Measured properties

[experimental] SnS2 (berndtite, rounded value): reflectance = 25 %
[experimental] ZnCO3 (at 12000 nm, smithsonite): reflectance = 5 %
[experimental] Mg (at 7000 nm, polished, near-normal incidence): reflectance = 91 %
[experimental] Ga (at 436 nm, solid, melted between cover glasses and recrystallised): reflectance = 75.6 %
[experimental] Pt (at 589 nm, bulk metal): reflectance = 70.1 %
[experimental] AuSb2 (Pa-3, at 700 nm, aurostibite): reflectance = 63.5 %
[experimental] Ge (Fd-3m, at 206.6 nm, diamond): reflectance = 65.3 %
[experimental] Cr (film, at 600 nm): reflectance = 64.6 %
[experimental] Cu (at 476.8 nm): reflectance = 57.7 %
[experimental] Ag8GeS6 (argyrodite, polished mineral): reflectance = 27 %
[experimental] MgFe2O4 (at 546 nm, magnesioferrite, natural mineral, may contain Fe2+, Mn, Al, Ti): reflectance = 17.5 %
[experimental] Bi: reflectance = 68 %
[experimental] Ag (film, at 400 nm): reflectance = 93.9 %
[experimental] PbAgSb3S6 (at 580 nm, R2, maximum polarisation): reflectance = 39.6 %
[experimental] PbBi2S4 (Pnma, at 400 nm, galenobismutite, R1, polished section): reflectance = 48 %
[experimental] AgPbCu2Bi5S10 (C2/m, at 400 nm, cupropavonite, R1, minimum for polarized light): reflectance = 45.1 %
[experimental] Au (film, at 10000 nm, fresh vacuum-evaporated surface): reflectance = 98.4 %
[experimental] V (at 12398 nm): reflectance = 97.8 %
[experimental] W (at 563.6 nm): reflectance = 49.7 %
[experimental] Pb4Bi6S13 (at 640 nm, cannizzarite, R1, lower of two polarisations, natural mineral): reflectance = 47.3 %
[experimental] Pb5Sb4S11 (at 540 nm, boulangerite, maximum): reflectance = 40 %
[experimental] Ag (film, at 650 nm, freshly evaporated mirror coating): reflectance = 98.3 %
[experimental] Ag3AsS3 (R3c, at 580 nm, proustite, R2, higher of two polarisations): reflectance = 30.3 %
[experimental] Ti3O5 (at 589 nm, anosovite, maximum over orientations, anisotropic): reflectance = 13.6 %